In the laboratory, CaFeSi2O6 (hedenbergite) shows a Curie-Weiss temperature of 35 K.

According to lab measurements, YbBa2Cu3O7 (orthorhombic 1-2-3) has a Curie-Weiss temperature of -2.4 K.

In the laboratory, EuO (Eu-rich, highest excess Eu of the sample series, fit above 200 K) shows a Curie-Weiss temperature of 84 K.

In the laboratory, CuSO4(H2O)5 (mean susceptibility, down to 1.6 K) shows a Curie-Weiss temperature of -0.7 K.

In the laboratory, Fe7Si8O22(OH)2 (grunerite) shows a Curie-Weiss temperature of 67 K.

In the laboratory, EuLu2S4 (I-43d, Th3P4 type) shows a Curie-Weiss temperature of 5 K.

According to lab measurements, Ce (polycrystal, initial cooling, mixed gamma-fcc and dhcp phases) has a Curie-Weiss temperature of -46 K.

In the laboratory, DyBa2Cu3O7 (orthorhombic 1-2-3) shows a Curie-Weiss temperature of -12.1 K.

According to lab measurements, FeO (Fm-3m, NaCl type) has a Curie-Weiss temperature of -570 K.

According to lab measurements, Er2PtSi3 (Fddd, polycrystal, Ba2LiSi3 type, Curie-Weiss fit above about 20 K) has a Curie-Weiss temperature of 3.3 K.

In the laboratory, Co0.2Zn0.8Al2O4 (Fd-3m, spinel, depends on preparation conditions) shows a Curie-Weiss temperature of 12 K.

In the laboratory, VBr2(H2O)4 (82 to 290 K) shows a Curie-Weiss temperature of 0 K.

According to lab measurements, Cs2MnF5(H2O) has a Curie-Weiss temperature of -331 K.

According to lab measurements, Yb0.9Rh4Sb10.2Sn1.8 (Im-3, filled skutterudite, low-temperature fit) has a Curie-Weiss temperature of -16 K.

In the laboratory, Eu3Fe5O12 (amorphous) shows a Curie-Weiss temperature of -220 K.

In the laboratory, ZnMg0.5Fe0.5Ti0.5Mn0.5O4 (spinel, Curie-Weiss fit 300-1300 K) shows a Curie-Weiss temperature of -110 K.

In the laboratory, FeS (Curie-Weiss fit at high temperature, nominally stoichiometric) shows a Curie-Weiss temperature of -875 K.

According to lab measurements, CrB2 (100 to 600 K) has a Curie-Weiss temperature of -1550 K.

In the laboratory, FeSO4 (Cmcm, orthorhombic) shows a Curie-Weiss temperature of -30.5 K.

In the laboratory, HoAg2In (Fm-3m, L2_1 (Heusler)) shows a Curie-Weiss temperature of -14 K.

According to lab measurements, V2NbO5F (rutile-type) has a Curie-Weiss temperature of -17 K.

In the laboratory, Gd3Ni shows a Curie-Weiss temperature of 60 K.

In the laboratory, (Gd(H2O)3)3(GdMo12O42)(H2O)3 (Curie-Weiss fit, 5-300 K) shows a Curie-Weiss temperature of -1.82 K.

According to lab measurements, Ba2CaOsO6 (Fm-3m, double perovskite) has a Curie-Weiss temperature of -156 K.